Reported measurements

Q: What bulk modulus has been measured for CuMoO4 (P-1, powder, γ, second-order Birch-Murnaghan fit, B' fixed at 4)?
A: 62 GPa.

Q: What bulk modulus has been measured for MgSiO3 (perovskite, adiabatic, VRH average from single-crystal moduli, 295 K)?
A: 246.4 GPa.

Q: What bulk modulus has been measured for Sr (isothermal)?
A: 11.8 GPa.

Q: What bulk modulus has been measured for SiO2 (P42/mnm, stishovite, isothermal, K' fixed at 7.0, 298 K)?
A: 285 GPa.

Q: What bulk modulus has been measured for KF (6-coordinated)?
A: 29.3 GPa.

Q: What bulk modulus has been measured for W?
A: 308 GPa.

Q: What bulk modulus has been measured for GeO2 (P42/mnm, rutile type)?
A: 250 GPa.

Task: give the experimental result for MgSiO3 (Pbca, enstatite (orthorhombic pyroxene), adiabatic, 298 K).
Answer: bulk modulus 107.8 GPa

Task: give the experimental result for Co56Ta9B35 (amorphous).
Answer: bulk modulus 224.1 GPa

Task: give the experimental result for Al (isothermal, commercial-purity Al 1060, 273 K).
Answer: bulk modulus 74.17 GPa

Q: What bulk modulus has been measured for Fe3O4 (magnetite, 298 K)?
A: 185.7 GPa.

Q: What bulk modulus has been measured for MgAl2O4 (Fd-3m, spinel (normal), isothermal, K' fixed at 4)?
A: 194 GPa.

Task: give the experimental result for MgAl2O4 (spinel).
Answer: bulk modulus 195.7 GPa

Q: What bulk modulus has been measured for Li (Im-3m, bcc, annealed, 298 K)?
A: 11.402 GPa.

Task: give the experimental result for GaN (P63mc, wurtzite).
Answer: bulk modulus 210 GPa

Task: give the experimental result for Al2O3 (isothermal, isotropic average from single-crystal moduli, 1300 K).
Answer: bulk modulus 220.8 GPa

Task: give the experimental result for Ag.
Answer: bulk modulus 105 GPa

Q: What bulk modulus has been measured for VCl2?
A: 22.5 GPa.

Task: give the experimental result for NaBrO3 (adiabatic, 298 K).
Answer: bulk modulus 30.8 GPa

Task: give the experimental result for SrO (from single-crystal elastic constants, 300 K).
Answer: bulk modulus 82.4 GPa

Task: give the experimental result for Rh (Fm-3m, fcc, annealed, 298 K).
Answer: bulk modulus 276 GPa

Task: give the experimental result for Ir (fcc).
Answer: bulk modulus 360 GPa

Task: give the experimental result for Cd (298 K).
Answer: bulk modulus 46 GPa

Q: What bulk modulus has been measured for Ca3Fe2(SiO4)3 (andradite (garnet))?
A: 159 GPa.